| compound | melting point [°C], experimental |
|---|---|
| BaAl2Si2O8 | 1716 |